Values from experiment

Experiment gives CaCl2(H2O)6 (representative solid-phase value) a thermal conductivity of 1.1 W/(m K).
Experiment gives In0.914Pb0.086 (approximate, composition converted from wt%, 194 K) a thermal conductivity of 41 W/(m K).